N2O5 (solid, 298 K) | experimental | heat capacity 143 J/(mol K)
Ni (298 K) | experimental | heat capacity 26 J/(mol K)
Al2O3 (298 K) | experimental | heat capacity 79 J/(mol K)
Ti (polycrystal, commercially pure, 323 K) | experimental | heat capacity 25 J/(mol K)
Al (polycrystal, annealed, EC grade (1350) commercial-purity aluminium) | experimental | heat capacity 24 J/(mol K)
ZnS (standard grade, 300 K) | experimental | heat capacity 46 J/(mol K)
B4C | experimental | heat capacity 46 J/(mol K)
Na2S (298 K) | experimental | heat capacity 83 J/(mol K)